When AsS (at 589 nm, realgar, natural mineral, middle principal value) is measured, the refractive index is 2.7. Researchers measured NH4Al2(PO4)2(OH)(H2O)2.5 (at 589 nm, middle principal value) and found that its refractive index is 1.6. Researchers measured SiC (at 589 nm, hexagonal, in the basal plane) and found that its refractive index is 2.7. Researchers measured Ca2SiO4(H2O) (at 589 nm, greatest principal value) and found that its refractive index is 1.6. Researchers measured MgB4O5(OH)4(H2O)7 (at 589 nm, hungchaoite, single value for anisotropic crystal) and found that its refractive index is 1.5. When MnSO4(H2O)5 (P-1, at 589 nm, jokokuite, greatest principal value) is measured, the refractive index is 1.5. Researchers measured SrSO4 (at 589 nm, celestine, greatest principal value, 293 K) and found that its refractive index is 1.6. Researchers measured ZnO (at 750 nm, hexagonal, in the basal plane) and found that its refractive index is 2. Researchers measured (CaO)4(Al2O3)(H2O)19 (at 589 nm, α2, in the basal plane) and found that its refractive index is 1.5. When CaSO4(H2O)2 (at 589.3 nm, gypsum, least principal value, 293 K) is measured, the refractive index is 1.5. When Ba5(PO4)3Cl (P63/m, at 589 nm, alforsite, apatite type, synthetic, in the basal plane) is measured, the refractive index is 1.7. Researchers measured Ca(H2PO4)2(H2O) (P-1, at 610 nm, greatest principal value) and found that its refractive index is 1.5. Researchers measured BaAl2Si2O8(H2O) (P21, at 589 nm, cymrite, middle principal value) and found that its refractive index is 1.6. When BaTiO3 (at 589.3 nm, above the Curie point, 433 K) is measured, the refractive index is 2.4. Researchers measured Sb2O3 (valentinite) and found that its refractive index is 2.4. Researchers measured SnS2 (P-3m1, at 2100 nm, CdI2 type, in the basal plane, 300 K) and found that its refractive index is 2.7.